Reported measurements

compound	Schottky barrier for electrons (lab-measured) [eV]
GaAs ((100) face, n-type, 10 A Te interlayer, with Au)	0.83
SiC (P63mc, film, 1e+17 carriers per cm³, 6H, n-type (N-doped), Si face, carriers = Nd-Na, with Au)	1.22
SiC (P63mc, (0001) face, 6H, n-type, ex-situ cleaned, with Au)	1.4
Si (lightly doped n-type, with Al)	0.7